Values from experiment

- Pb: thermal conductivity (experimental) 0.34 W/(cm K)
- CaSnO3 (ceramic, sample density 5.08 g/cm3, water absorption 0.57%, 318.7 K): thermal conductivity (experimental) 0.0327 W/(cm K)
- In (polycrystal, rolled and annealed foil, 150 um thick, 275 K): thermal conductivity (experimental) 0.8 W/(cm K)
- Ag (half-hard temper): thermal conductivity (experimental) 4.18 W/(cm K)
- KNO3 (polycrystal, 421.2 K): thermal conductivity (experimental) 0.008 W/(cm K)
- NaF (Fm-3m, rocksalt, 298 K): thermal conductivity (experimental) 0.184 W/(cm K)
- MgAl2O4 (Fd-3m, polycrystal, spinel, slip-cast, porosity 7.65%, 1073.2 K): thermal conductivity (experimental) 0.0615 W/(cm K)
- ZrC0.63 (ceramic, sintered, carbon-deficient, 298.2 K): thermal conductivity (experimental) 0.082 W/(cm K)
- C (Fd-3m, film, diamond, CVD polycrystalline film 0.38 mm thick, in-plane, sample SQ-F-B): thermal conductivity (experimental) 4.1 W/(cm K)
- W (3000 K): thermal conductivity (experimental) 0.91 W/(cm K)
- Mo (293 K): thermal conductivity (experimental) 1.463 W/(cm K)
- PbZrO3 (ceramic, 74.5% dense, measured in vacuum, 530.2 K): thermal conductivity (experimental) 0.015 W/(cm K)
- Mo (973 K): thermal conductivity (experimental) 1.12 W/(cm K)
- W (Im-3m, bcc, 298 K): thermal conductivity (experimental) 1.78 W/(cm K)
- AgBr (313.2 K): thermal conductivity (experimental) 0.0071 W/(cm K)
- Al2O3 (α, 1073 K): thermal conductivity (experimental) 0.07 W/(cm K)